Reported measurements

Experiments find that NbC (before irradiation) has a microindentation hardness of 1400 kgf/mm².
Experiments find that RuB1.1 (approximate composition) has a microindentation hardness of 1409 kgf/mm².
Experiments find that TiC (polycrystal, 100 g load, pyrolytic deposit, composition TiC0.93-0.95N0.01-0.02) has a microindentation hardness of 3480 kgf/mm².
Experiments find that Si3N4 (hexagonal) has a microindentation hardness of 3300 kgf/mm².
Experiment gives Cr3C2 (load 150 g, anisotropic) a microindentation hardness of 1800 kgf/mm².
Experiments find that Sb2Te4Ge (298 K) has a microindentation hardness of 56.8 kgf/mm².
Experiment gives Cu3SbS4 (famatinite, natural mineral, mean value) a microindentation hardness of 363 kgf/mm².
Experiments find that Pd3B (Pnma, cementite type) has a microindentation hardness of 470 kgf/mm².
Experiments find that CrN0.47 (hexagonal close-packed Cr2N, 50 g load) has a microindentation hardness of 1570 kgf/mm².
Experiment gives HfC (NaCl type) a microindentation hardness of 2900 kgf/mm².
Experiments find that NbC0.99 (Fm-3m, B1) has a microindentation hardness of 2400 kgf/mm².
Experiments find that TiAl has a microindentation hardness of 180 kgf/mm².